Values from experiment

Ni0.7824Cu0.1956Co0.022Fe2O4 by measurement -> saturation magnetostriction -28 10⁻⁶